Experimental results

As measured, Pt (film, fcc, 4f5/2, C 1s reference at 285.5 eV, for Pt) is found to have a core-level binding energy of 74.3 eV.
Pb0.98Ga0.02Te0.94Se0.06 (polycrystal, 2p3/2, for Ga) was studied experimentally, and its core-level binding energy equals 1117.3 eV.
As measured, Pb (5p1/2, for Pb) is found to have a core-level binding energy of 106.2 eV.
As measured, ZnSO3 (O 1s, C 1s reference 285 eV, for O) is found to have a core-level binding energy of 532.1 eV.
As measured, Ta2O5 (film, 1s, for O) is found to have a core-level binding energy of 530.9 eV.
Mn2O3 (γ, 2p3/2, for Mn) was studied experimentally, and its core-level binding energy equals 641.7 eV.
SiO2 (2p, referenced to adventitious C 1s at 284.9 eV, for Si) was studied experimentally, and its core-level binding energy equals 102.9 eV.
As measured, Si (L2,3 (2p), for Si) is found to have a core-level binding energy of 99.2 eV.